Experiment gives Ge (acceptor, dislocation-free p-type, attribution to V2H likely, for divacancy-hydrogen complex) a defect level above the valence band of 72 meV. Experiments find that GaN (P63mc, wurtzite, acceptor, N site, for C) has a defect level above the valence band of 860 meV. Experiment gives SiC (P63mc, 6H, acceptor, shallowest level, for Al) a defect level above the valence band of 200 meV. Experiments find that SiC (6H, acceptor, h site, thermal activation energy, tentative assignment, for B, 150 to 320 K) has a defect level above the valence band of 360 meV. Experiments find that ZnSe (acceptor, approximate value, unstrained ZnSe, for Au) has a defect level above the valence band of 550 meV. Experiment gives GaN (acceptor, ion-implanted, approximate, for Ca) a defect level above the valence band of 169 meV. Experiment gives GaN (acceptor, for Mg) a defect level above the valence band of 225 meV. Experiment gives GaAs (acceptor, Ga site, for Mg) a defect level above the valence band of 29 meV. Experiment gives SiC (P63mc, 6H, acceptor, k1 site, for Al) a defect level above the valence band of 245 meV.